SiO2 (amorphous, drawn fibre, 10 um diameter, +/-20%) | measured | Young's modulus 85 GPa
Cu (polycrystal, cold-rolled and recrystallised textured sheet, along rolling direction) | measured | Young's modulus 68.6 GPa
Nb (polycrystal, compact niobium, 1470 K) | measured | Young's modulus 103 GPa
Si (along [100], 300 K) | measured | Young's modulus 129.5 GPa
W | measured | Young's modulus 430 GPa
Al2O3 (ceramic, 99.5% pure, 3.89 g/cm3) | measured | Young's modulus 370 GPa
CaCO3 (calcite) | measured | Young's modulus 83 GPa
BaAl2Si2O8 (celsian, flexure modulus, 298 K) | measured | Young's modulus 100 GPa
Cr (298 K) | measured | Young's modulus 279.2 GPa
SiC (293 K) | measured | Young's modulus 386.38 GPa
MgAl2O4 (ceramic, sintered) | measured | Young's modulus 233 GPa
C60 (3D-polymerized fullerite, ultrahard, quenched after synthesis at 13 GPa and 1670 K) | measured | Young's modulus 450 GPa
Fe3C (polycrystal, cementite) | measured | Young's modulus 196 GPa
(ZrO2)0.92(Y2O3)0.08 (ceramic, cubic, 95% dense, microwave sintered) | measured | Young's modulus 198 GPa
RuAl (Pm-3m, B2) | measured | Young's modulus 267 GPa
Al (isotropic aggregate, 293 K) | measured | Young's modulus 70.3 GPa
Ag (fcc, along [110]) | measured | Young's modulus 82 GPa
Al2O3 (bulk value) | measured | Young's modulus 400 GPa
Cd (hcp, average) | measured | Young's modulus 55 GPa
Ni (polycrystal, typical value, >99% purity, 298 K) | measured | Young's modulus 210 GPa
Ag (bonding wire) | measured | Young's modulus 76 GPa
Cu (Fm-3m, fcc) | measured | Young's modulus 117 GPa
Cu0.7Zn0.3 (brass, 70% Cu 30% Zn) | measured | Young's modulus 105.2 GPa
Fe0.938Si0.062 (Fe-3.2 wt% Si, along [100]) | measured | Young's modulus 120 GPa
Ni (polycrystal, annealed, tensile modulus) | measured | Young's modulus 207 GPa
Co0.4989Al0.4989 (Pm-3m, polycrystal, B2, 1303 K) | measured | Young's modulus 213 GPa
Si (literature value listed for (111) silicon) | measured | Young's modulus 180 GPa
Cd (hcp) | measured | Young's modulus 63 GPa
BN (ceramic, α, hot-pressed, parallel to pressing direction, 623 K) | measured | Young's modulus 60.31 GPa
SiC (ceramic, α, pressureless-sintered dense commercial ceramic) | measured | Young's modulus 397 GPa
SrHfO3 (ceramic, orthorhombic perovskite, 91% dense, 298 K) | measured | Young's modulus 220 GPa
Ti (α (hcp), in the basal plane, 298 K) | measured | Young's modulus 100 GPa